| composition | isomer shift [mm/s], measured |
|---|---|
| Li7Sn2 (relative to BaSnO3, 4i site, for Sn, 298 K) | 1.9 |
| Li7Sn2 (relative to BaSnO3, 4i site, for Sn, 298 K) | 1.8 |